composition & method & piezoelectric coefficient d36 [pC/N] \\
\hline
NH4H2PO4 & experiment & 48.6 \\
NH4H2PO4 (tetragonal, 293 K) & experiment & -45.7 \\
KH2PO4 (293 K) & experiment & 20.9 \\
NH4H2PO4 (153 K) & experiment & -83 \\
NH4H2PO4 & experiment & 48 \\
KH2PO4 (sign convention uncertain, 153 K) & experiment & 135 \\
KH2PO4 (tetragonal, 298 K) & experiment & 23.2 \\
KH2PO4 (opposite sign convention) & experiment & -20.9 \\
RbH2PO4 (I-42d, tetragonal (paraelectric, phase III), 298 K) & experiment & 26.7 \\